Measured properties

formula, source, magnetic order
YCu3Fe4O12 (perovskite), measured, ferrimagnetic
"TbFeO3 (orthorhombic, canted)", measured, antiferromagnetic
"Fe2O3 (α, with weak parasitic ferromagnetism from spin canting)", measured, antiferromagnetic
"Eu (bcc, spiral spin structure)", measured, antiferromagnetic